- Rb2CuF4 (K2NiF4 type): Curie temperature (measured) 6 K
- CrMn2O4 (spinel): Curie temperature (measured) 65 K
- CrS1.19 (NiAs type): Curie temperature (measured) 305 K
- MnP (Pnma, orthorhombic): Curie temperature (measured) 291 K